Experiments find that Ho (ferromagnetic moment at about 0 K) has a saturation moment per atom of 10.34 μB. Experiment gives Mg1.3Fe1.4Sn0.3O4 (Fd-3m, spinel, 77 K) a saturation moment per atom of 0.227 μB. Experiments find that Y2Fe14B (77 K) has a saturation moment per atom of 1.79 μB. Experiments find that Y3Fe5O12 (Ia-3d, garnet, saturation moment at 0 K, 0 K) has a saturation moment per atom of 0.236 μB. Experiments find that Mg1.2Fe1.6Sn0.2O4 (Fd-3m, spinel, quenched from 900 C) has a saturation moment per atom of 0.266 μB. Experiments find that Ni (zero-temperature moment) has a saturation moment per atom of 0.6 μB. Experiment gives Mg1.3Fe1.4V0.3O4 (Fd-3m, spinel, slowly cooled) a saturation moment per atom of 0.124 μB. Experiments find that Fe (derived from measured magnetisation and density) has a saturation moment per atom of 2.18 μB. Experiments find that NpAl2 (Fd-3m, cubic Laves phase (MgCu2 type)) has a saturation moment per atom of 0.403 μB. Experiments find that Y2Fe17C2.2 has a saturation moment per atom of 1.7 μB. Experiments find that Co2CrAl (Heusler) has a saturation moment per atom of 0.388 μB. Experiment gives Nd3Fe24.5Cr4.5H5.0 (C2/m, powder, 298 K) a saturation moment per atom of 1.1 μB. Experiments find that Na2NiAlF7 (spontaneous moment, extrapolated to 0 K) has a saturation moment per atom of 0.0136 μB. Experiment gives Nd(Co0.67Fe0.33)9Si2 (I41/amd) a saturation moment per atom of 1.224 μB. Experiment gives Mn3In (I-43m, gamma-brass (D8_2) type, 77 K) a saturation moment per atom of 0.038 μB. Experiment gives Y2Fe14B a saturation moment per atom of 1.79 μB. Experiment gives Co75B10Si15 (amorphous, extrapolated to 0 K, 0 K) a saturation moment per atom of 0.7584 μB. Experiment gives Co (hexagonal, saturation moment at 0 K, 0 K) a saturation moment per atom of 1.715 μB. Experiment gives TbAl2 (4.2 K) a saturation moment per atom of 2.87 μB. Experiment gives Fe2O3 (γ, approximate) a saturation moment per atom of 0.49 μB. Experiment gives Co (P63/mmc, hcp, bulk) a saturation moment per atom of 1.74 μB. Experiment gives Y3Fe4.55Si0.45O12 (Ia-3d, garnet, extrapolated to infinite field and 0 K, 0 K) a saturation moment per atom of 0.149 μB. Experiment gives GdN (Fm-3m, B1) a saturation moment per atom of 3.5 μB. Experiments find that MnSi (conical structure, ferromagnetic above 6 kG) has a saturation moment per atom of 0.2 μB. Experiments find that Zn0.1Ge0.9Ni1.8Fe0.2O4 (spinel, 29 K) has a saturation moment per atom of 0.0557 μB. Experiments find that Li0.5Fe0.5Cr2O4 (spinel) has a saturation moment per atom of 0.0143 μB.